{"formula": "Cu (fcc, 298 K)", "source": "measured", "resistivity [μΩ cm]": 1.712}